Measured properties

- EuMg2 (P63/mmc, MgZn2 type (C14)): unit cell (experimental) a = 6.38 Å, c = 10.31 Å
- TmIr3B2 (ErIr3B2 type): unit cell (experimental) a = 5.4 Å, b = 9.37 Å, c = 3.1 Å
- Al108Cu6Ru24Si6 (Im-3, powder, MI-type 1/1-1/1-1/1 approximant): unit cell (experimental) a = 12.68 Å
- Pb2V2(VO)(PO4)4: unit cell (experimental) a = 17.75 Å, b = 18.05 Å, c = 9.34 Å
- Sr10(AsO4)4(SO4)2S2 (P63/m, apatite): unit cell (experimental) a = 10.16 Å, c = 7.41 Å
- Mg1.8Fe0.4Ti0.8O4 (Fd-3m, polycrystal, spinel, quenched from 900 C): unit cell (experimental) a = 8.42 Å
- Al(OH)3 (doyleite): unit cell (experimental) a = 5 Å, c = 4.98 Å
- LaNi5H6 (P31m): unit cell (experimental) a = 5.43 Å, c = 4.28 Å
- Y3Fe5O12 (Ia-3d, powder, garnet): unit cell (experimental) a = 12.34 Å
- HfRhSi (NiTiSi type): unit cell (experimental) a = 6.48 Å, b = 3.91 Å, c = 7.41 Å
- Cs2LiDyCl6 (Fm-3m, elpasolite (cubic K2NaAlF6 type)): unit cell (experimental) a = 10.49 Å
- SrSi2 (I41/amd, α-ThSi2 type, high-pressure high-temperature synthesised form): unit cell (experimental) a = 4.44 Å, c = 13.83 Å